Measured properties

compound, source, bulk modulus [GPa]
"CaF2 (cubic, 140 K)", experimental, 93
"Pb (Im-3m, bcc, high-pressure phase, extrapolated to zero pressure)", experimental, 29.02
"TiO2 (P42/mnm, powder, rutile, isothermal, fitted with K' = 10.6, 298 K)", experimental, 188
"Gd (polycrystal, 300 K)", experimental, 41.4
"ZnSe (polycrystal, CVD material, treated as isotropic)", experimental, 66
"AgI (α (bcc), calculated from measured elastic constants, 613 K)", experimental, 13.5
"CaF2 (Pnma, α-PbCl2 type, high-pressure phase, zero-pressure value from equation of state, bulk material)", experimental, 74
CaSrZnYbLi0.55Mg0.45 (amorphous), experimental, 12.4
LiI (isothermal), experimental, 16.8
"FeO (Fm-3m, NaCl type, mean cation polyhedral modulus, equals crystal's by symmetry)", experimental, 153
"NaCl (powder, halite, isothermal)", experimental, 23.8
"Mg1.84Fe0.16SiO4 (wadsleyite (β), adiabatic)", experimental, 170.8
"Cu (fcc, commercial purity)", experimental, 130
"SrTiO3 (perovskite, isothermal)", experimental, 178.7
"Mg2SiO4 (Imma, wadsleyite)", experimental, 174
"Ag (Fm-3m, fcc, derived from single-crystal elastic constants, 298 K)", experimental, 103.8